{"formula": "EuHg3 (P63/mmc, MgCd3 type)", "source": "experimental", "Curie-Weiss temperature [K]": -69}
{"formula": "MgFeBO4", "source": "experimental", "Curie-Weiss temperature [K]": -600}
{"formula": "Bi0.5Sr0.4Pb0.1Fe0.5Cr0.25Nb0.25O3 (ceramic, double perovskite, after increased pre-sintering)", "source": "experimental", "Curie-Weiss temperature [K]": 448}
{"formula": "Ba2YRuO6 (Fm-3m, double perovskite)", "source": "experimental", "Curie-Weiss temperature [K]": -571}
{"formula": "Bi0.5Ca0.5Mn0.95V0.05O3 (orthorhombic, fitted between magnetic ordering and charge-ordering temperatures, not high-temperature paramagnetic range)", "source": "experimental", "Curie-Weiss temperature [K]": -7}
{"formula": "UPt2Si2 (P4/nmm, CaBe2Ge2 type, along c)", "source": "experimental", "Curie-Weiss temperature [K]": -31}
{"formula": "(Rh0.85Ru0.15)0.99Fe0.01 (from excess susceptibility of dilute Fe)", "source": "experimental", "Curie-Weiss temperature [K]": -10.5}
{"formula": "Fe", "source": "experimental", "Curie-Weiss temperature [K]": 1100}
{"formula": "UBe13 (high-temperature Curie-Weiss fit)", "source": "experimental", "Curie-Weiss temperature [K]": -53}
{"formula": "TlMnF3", "source": "experimental", "Curie-Weiss temperature [K]": -125}
{"formula": "CoCl2(H2O)2 (along c)", "source": "experimental", "Curie-Weiss temperature [K]": -29}
{"formula": "GdBe13 (fit above 19 K)", "source": "experimental", "Curie-Weiss temperature [K]": 35}
{"formula": "Sc2FeRu2.04Ir2.96B2 (fit 100-300 K)", "source": "experimental", "Curie-Weiss temperature [K]": 44.3}
{"formula": "GdB6", "source": "experimental", "Curie-Weiss temperature [K]": -60}
{"formula": "CoO", "source": "experimental", "Curie-Weiss temperature [K]": -280}
{"formula": "Mn0.03Bi1.97Se3 (approximate, field 1.5 kOe in crystal plane, for Mn)", "source": "experimental", "Curie-Weiss temperature [K]": -7.9}